Experimental results

composition, source, birefringence
"KAlSi3O8 (microcline, natural gem)", measured, 0.008
Ba(NH2SO3)2 (at 589 nm), measured, 0.022
LiFePO4 (triphylite), measured, 0.008
"TiO2 (Pbca, at 589 nm, brookite, gamma minus alpha)", measured, 0.16
CdS (at 550 nm), measured, 0.014
"Al2O3 (R-3c, corundum, gem sapphire)", measured, 0.008
MgAl2(PO4)2(OH)2 (lazulite), measured, 0.033
"SiO2 (at 589 nm, quartz)", measured, 0.00911
"CaAl2Si6O16(H2O)4 (at 589 nm, yugawaralite)", measured, 0.009
"CaWO4 (I41/a, at 589 nm, scheelite)", measured, 0.016
NaMg3Al6(BO3)3Si6O18(OH)4 (dravite), measured, 0.018
"TiO2 (I41/amd, at 589 nm, anatase, 298 K)", measured, 0.0732
"CaCO3 (R-3c, calcite, visible light)", measured, 0.17
"AgGaSe2 (at 1064.2 nm, approximate, uniaxial)", measured, 0.022
"Mg3Si2O5(OH)4 (at 589 nm, lizardite)", measured, 0.008
"RbBe2BO3F2 (R32, at 694.3 nm)", measured, 0.073
"CuSO4(H2O)5 (at 589 nm, chalcanthite)", measured, 0.029
"ZnSiP2 (I-42d, at 2066 nm, 77 K)", measured, 0.0065
"Be2SiO4 (at 589 nm, phenacite)", measured, 0.016
"K2Zn(SO4)2(H2O)6 (at 589 nm, monoclinic Tutton's salt)", measured, 0.0194
"K2Co(SeO4)2(H2O)6 (at 589 nm, monoclinic Tutton's salt)", measured, 0.0222
"Ca2B5SiO9(OH)5 (at 589 nm, howlite)", measured, 0.022
"SnO2 (P42/mnm, at 589 nm, cassiterite, mean value, natural mineral)", measured, 0.096
"SiO2 (at 589 nm, quartz (citrine))", measured, 0.009